Experimental results

Measurements on W2B5 (P63/mmc, D8h, hexagonal, 50 g load) yield a microindentation hardness of 2700 kgf/mm².
Measurements on Y2O3 (film, deposited at 416 °C, grain size 14 um, 298 K) yield a microindentation hardness of 320 kgf/mm².
Measurements on TaN (cubic) yield a microindentation hardness of 3200 kgf/mm².
Measurements on TiC (1173 K) yield a microindentation hardness of 400 kgf/mm².
Measurements on Bi0.297Sb0.703 (polycrystal, solid-solution grain in air-cooled alloy, composition from hardness calibration curve, 298 K) yield a microindentation hardness of 93.2 kgf/mm².
By experiment, one obtains for TaC (carbide phase in Co-cemented carbide) a microindentation hardness of 1500 kgf/mm².
Measurements on C (diamond) yield a microindentation hardness of 10060 kgf/mm².
By experiment, one obtains for TaC0.45 (β (hexagonal Ta2C)) a microindentation hardness of 890 kgf/mm².
By experiment, one obtains for Nb2N (load 50 g) a microindentation hardness of 1720 kgf/mm².
By experiment, one obtains for V2C (film, hexagonal, carbide layer grown on V at 1300-1400 C) a microindentation hardness of 1524 kgf/mm².
By experiment, one obtains for MoSi2 (I4/mmm, C11b, 100 g load) a microindentation hardness of 1290 kgf/mm².
Measurements on AgInTe2 (I-42d, polycrystal, chalcopyrite) yield a microindentation hardness of 190 kgf/mm².
By experiment, one obtains for Ta2C (50-200 g load) a microindentation hardness of 947 kgf/mm².
Measurements on TaSi2 (P6222, CrSi2 type, 100 g load) yield a microindentation hardness of 1560 kgf/mm².
By experiment, one obtains for TiSi (orthorhombic, 100 g load) a microindentation hardness of 1039 kgf/mm².
By experiment, one obtains for Mo2B (50 g load) a microindentation hardness of 2500 kgf/mm².